Values from experiment

As measured, In0.53Ga0.47As (with InP) is found to have a size of the conduction band offset of 0.21 eV.
As measured, In0.52Al0.48As (with In0.53Ga0.47As, 298 K) is found to have a size of the conduction band offset of 0.52 eV.
Si3N4 (with Si, Si3N4's edge is higher) was studied experimentally, and its size of the conduction band offset equals 2 eV.
As measured, GaSb ((110) face, amorphous Ge on GaSb(110), staggered gaps, with Ge, Ge's edge is higher) is found to have a size of the conduction band offset of 0.2 eV.
Ge (inferred from n-p heterojunction measurements, with GaAs) was studied experimentally, and its size of the conduction band offset equals 0.11 eV.
Si (with Lu2O3, Lu2O3's edge is higher) was studied experimentally, and its size of the conduction band offset equals 2.1 eV.
HfO2 (film, ALD film, with Al0.25Ga0.75N, HfO2's edge is higher) was studied experimentally, and its size of the conduction band offset equals 1.1 eV.
As measured, GaN (F-43m, zincblende, at Gamma point, with AlN) is found to have a size of the conduction band offset of 1.4 eV.
CdSe (amorphous Ge on cleaved CdSe, staggered gaps, with Ge, Ge's edge is higher) was studied experimentally, and its size of the conduction band offset equals 0.23 eV.
CdSe (film, with ZnTe, ZnTe's edge is higher) was studied experimentally, and its size of the conduction band offset equals 1.35 eV.
InAs (InAs Gamma minimum to AlSb X minima, with AlSb, AlSb's edge is higher) was studied experimentally, and its size of the conduction band offset equals 1.35 eV.
SiO2 (amorphous, with Si) was studied experimentally, and its size of the conduction band offset equals 3.5 eV.